Measured properties

CdSe (at 3390 nm, r13, clamped) by measurement -> Pockels coefficient 1.8 pm/V
LiTaO3 (at 633 nm, 3m, r51, clamped (high frequency)) by measurement -> Pockels coefficient 20 pm/V
KTiOAsO4 (at 633 nm, r23) by measurement -> Pockels coefficient 15.4 pm/V
ZnSe (at 10600 nm, cubic, point group -43m, r41) by measurement -> Pockels coefficient 2.2 pm/V
KH2PO4 (at 556 nm, r63, unclamped, 295 K) by measurement -> Pockels coefficient -10.5 pm/V
LiNbO3 (at 633 nm, r33, 298 K) by measurement -> Pockels coefficient 30.8 pm/V
ZnSe (r41) by measurement -> Pockels coefficient 2.13 pm/V
LiTaO3 (at 633 nm, 3m, r33, clamped (high frequency)) by measurement -> Pockels coefficient 35.8 pm/V
NH4H2PO4 (at 546 nm, tetragonal (-42m), r63, unclamped) by measurement -> Pockels coefficient -8.5 pm/V
ZnSe (F-43m, zincblende, r41) by measurement -> Pockels coefficient 2 pm/V
LiNbO3 (R3c, at 633 nm, lithium niobate type, r22, clamped) by measurement -> Pockels coefficient 3.4 pm/V
Pb3MgNb2O9 (at 630 nm, field-induced tetragonal 4mm, r13, linearised, bias above 4 kV/cm along [001], 298 K) by measurement -> Pockels coefficient 8.2 pm/V
AgGaSe2 (at 1150 nm, tetragonal, r41, unclamped) by measurement -> Pockels coefficient 4.5 pm/V
SiO2 (at 633 nm, α-quartz, r41, unclamped) by measurement -> Pockels coefficient 0.1904 pm/V
LiNbO3 (at 550 nm, r42, 300 K) by measurement -> Pockels coefficient 28 pm/V
GaP (at 1150 nm, r41, clamped) by measurement -> Pockels coefficient -1.1 pm/V
BaB2O4 (at 514.5 nm, β, r22, unclamped, 296 K) by measurement -> Pockels coefficient 2.5 pm/V
CuCl (at 3390 nm, r41, clamped) by measurement -> Pockels coefficient 2.2 pm/V
RbTiOPO4 (effective coefficient r_e2, not a single tensor component) by measurement -> Pockels coefficient 23.6 pm/V
CuCl (at 3390 nm, r41, clamped (high frequency)) by measurement -> Pockels coefficient 2.2 pm/V
Cd0.75Mn0.25Te (r41) by measurement -> Pockels coefficient 3.5 pm/V
GdCa4O(BO3)3 (at 632.8 nm, r51, unclamped, 298 K) by measurement -> Pockels coefficient 0.7 pm/V
SiO2 (quartz, r11 = -r21 = -r62) by measurement -> Pockels coefficient 0.29 pm/V
HgS (at 633 nm, cinnabar, r41, unclamped) by measurement -> Pockels coefficient 1.55 pm/V
KH2PO4 (KDP, r63) by measurement -> Pockels coefficient 10.6 pm/V
LiIO3 (at 633 nm, α, r41, unclamped) by measurement -> Pockels coefficient 3.1 pm/V
CsH2AsO4 (largest reported component) by measurement -> Pockels coefficient 18.6 pm/V
Sr0.75Ba0.25Nb2O6 (P4bm, tetragonal tungsten bronze, r42) by measurement -> Pockels coefficient 42 pm/V
BaTiO3 (at 546 nm, tetragonal 4mm, r51, unclamped (low frequency)) by measurement -> Pockels coefficient 1640 pm/V
KTiOAsO4 (r23, clamped) by measurement -> Pockels coefficient 21 pm/V
ZnS (P63mc, at 630 nm, wurtzite, r13, clamped, opposite sign to r33) by measurement -> Pockels coefficient 0.92 pm/V
CdS (at 1150 nm, hexagonal 6mm, r51, unclamped) by measurement -> Pockels coefficient 2 pm/V